Ho3Fe5O12 by measurement -> magnetic order ferrimagnetic
VBr3 (bulk, weakly antiferromagnetic) by measurement -> magnetic order antiferromagnetic
KMnF4(H2O) (canted, weak ferromagnetism) by measurement -> magnetic order antiferromagnetic
Fe85Ni5Zr10 (amorphous) by measurement -> magnetic order ferromagnetic